compound, source, unit cell
"Ni3Sn2 (P63/mmc, HT, InNi2 type, Sn-rich limit of homogeneity range at 500 C)", experimental, "a = 4.046 Å, c = 5.126 Å"
SbSI (orthorhombic), experimental, "a = 8.5 Å, b = 10.1 Å"
MgDy (cubic), experimental, a = 3.767 Å
Na3Zn2SbO6, experimental, "a = 5.364 Å, b = 9.272 Å, c = 5.665 Å"
RbO2 (CaC2 type), experimental, "a = 6.012 Å, c = 7.044 Å"
Mg5(SiO4)2F2 (chondrodite), experimental, "a = 4.728 Å, b = 10.254 Å, c = 7.84 Å"
"Ca5(AsO4)3F (P63/m, svabite, natural crystal, V-bearing, As:V about 94:6)", experimental, "a = 9.785 Å, c = 6.946 Å"
K2Fe2P8O24 (Ga2K2P8O24 type), experimental, "a = 5.351 Å, b = 12.29 Å, c = 17.735 Å"